compound	unit cell (measured)
AlBr3 (AlBr3 type, monoclinic)	a = 7.48 Å
Ba(Ca0.5Os0.5)O3 ((NH4)3FeF6 type)	a = 8.36 Å
Cr2GeC (P63/mmc, H-phase)	a = 2.95 Å, c = 12.08 Å
MnAs (MnP type)	a = 6.39 Å
RbCl	a = 6.57 Å
PbUF6 (LaF3 type)	a = 7.25 Å, c = 7.36 Å
Br (Cl type, oC8, solid Br2)	a = 6.68 Å, b = 4.49 Å, c = 8.74 Å
IrS2 (Pnam setting)	a = 19.79 Å, b = 5.62 Å, c = 3.57 Å
FeAl3 (FeAl3 type, monoclinic)	a = 15.49 Å, b = 8.08 Å, c = 12.48 Å
SrTiO3 (film, perovskite, strained sol-gel polycrystalline film on LaNiO3/Si(100), nominal composition, 298 K)	a = 3.85 Å
Na2UF6 (β2, hexagonal)	a = 5.95 Å, c = 3.73 Å
CeNiSn2 (CeNiSi2 type, phase has a Ni-Sn homogeneity range)	a = 4.49 Å, b = 17.74 Å, c = 4.49 Å
Ce0.8Gd0.2O1.9 (Fm-3m, powder, fluorite, commercial powder)	a = 5.42 Å
Sm2O3 (B-form, monoclinic)	a = 14.18 Å, b = 3.64 Å, c = 8.85 Å
Ca5Si6O16(OH)2(H2O)7 (14 Å tobermorite, plombièrite-2M (MDO2), c-unique monoclinic cell, gamma 123.25 deg)	a = 6.74 Å, b = 7.42 Å, c = 27.99 Å
CaHPO4 (monetite, triclinic)	a = 6.9 Å, b = 7 Å, c = 6.65 Å
AlH(UO2)(PO4)(OH)3(H2O)4 (ranunculite)	a = 11.1 Å, b = 17.7 Å, c = 18 Å
Ti0.8Zr0.2H1.85 (Fm-3m, CaF2 type)	a = 4.51 Å
(NH4)2SiF6 (Fm-3m, cryptohalite)	a = 8.39 Å
Cu2MnSnSe4 (tetragonal)	a = 5.76 Å
Mn3(Cr(CN)6)2(H2O)6 (powder)	a = 10.84 Å
Al2SiO4F2 (topaz, natural Brazil topaz, some OH may replace F)	a = 4.64 Å, b = 8.78 Å, c = 8.38 Å
NdScO3 (GdFeO3 type)	a = 5.57 Å, b = 5.77 Å, c = 8 Å
LaRu4P12 (Im-3, filled skutterudite, Sn flux grown)	a = 8.06 Å